Task: give the experimental result for K2SO4 (Pnma, arcanite, at 4 MHz).
Answer: static permittivity 6.3

Q: What static permittivity has been measured for Tl3AsSe3?
A: 34.

Q: What static permittivity has been measured for Na0.76Ca0.24Al1.24Si2.76O8 (plagioclase (oligoclase), radio frequency)?
A: 6.

Q: What static permittivity has been measured for Si3N4 (298 K)?
A: 10.

Q: What static permittivity has been measured for ZrTe3O8 (ceramic, microwave, about 4 GHz, 4% porosity)?
A: 68.

Q: What static permittivity has been measured for GaAs (listed only as dielectric constant)?
A: 13.

Q: What static permittivity has been measured for Hg0.8Cd0.2Te (zincblende, 4.2 K)?
A: 20.

Task: give the experimental result for Al2O3 (ceramic, 99.6% pure, 3.88 g/cm3, at 1 MHz).
Answer: static permittivity 9.9

Q: What static permittivity has been measured for SiO2 (α-quartz, free, constant stress, along a)?
A: 4.5.

Task: give the experimental result for NaBrO3 (at 1 kHz, constant stress, 298 K).
Answer: static permittivity 5.7

Q: What static permittivity has been measured for SrZrO3 (ceramic, at 1 MHz, 293 K)?
A: 38.

Task: give the experimental result for BeO (ceramic, at 1 MHz, substrate of density 2.85 g/cm3).
Answer: static permittivity 6.7